Values from experiment

Zr (hexagonal) | experimental | density 6.49 g/cm³
Na2Ca(CO3)2 (P63/mmc, zemkorite, measured specific gravity, natural mineral) | experimental | density 2.46 g/cm³
RuAl (Pm-3m, B2) | experimental | density 7.95 g/cm³
Mg3Al2Si3O12 (garnet (pyrope)) | experimental | density 3.559 g/cm³
Mg1.81Fe0.19SiO4 (Pnma, olivine, natural San Carlos peridot, Fo90.3-90.8) | experimental | density 3.334 g/cm³
Au0.665Cu0.335 (composition converted from percent taken as weight) | experimental | density 16.45 g/cm³
Na0.46Bi0.46Ba0.08TiO3 (P4mm, ceramic, tetragonal perovskite, X-ray density) | experimental | density 5.97 g/cm³
HgAl2Te4 (defect chalcopyrite (uncertain)) | experimental | density 5.81 g/cm³
Os2Si3 (Pbcn, orthorhombic Ru2Ge3 type, X-ray density) | experimental | density 11.15 g/cm³
H2O (ice, hexagonal, specific gravity) | experimental | density 0.917 g/cm³
Ca(Cr0.5Os0.5)O3 (perovskite-type) | experimental | density 6.161 g/cm³
ZnO (hexagonal, 298 K) | experimental | density 5.6 g/cm³
PbTlAs5S9 (hutchinsonite) | experimental | density 4.6 g/cm³
LiH (Fm-3m, rock salt, X-ray density) | experimental | density 0.77 g/cm³
KNaZrSi3O9(H2O)2 (Pna21, georgechaoite, measured specific gravity) | experimental | density 2.7 g/cm³
CaMgFAsO4 (tilasite) | experimental | density 3.7 g/cm³
Mn (γ, tetragonal, stabilized at room temperature, 293 K) | experimental | density 7.21 g/cm³
Na3.88Cs2.12U2(SiS4)2(Si2S7) (monoclinic, calculated from X-ray cell) | experimental | density 3.5 g/cm³
Na2Pt(CN)4(H2O)3 | experimental | density 2.646 g/cm³
Al (293 K) | experimental | density 2.696 g/cm³
CrF3 (rhombohedral, specific gravity) | experimental | density 3.78 g/cm³
TaCr2 | experimental | density 11.23 g/cm³
Ge5As2Te8 (trigonal) | experimental | density 6.3 g/cm³
SnI2 (monoclinic) | experimental | density 5.21 g/cm³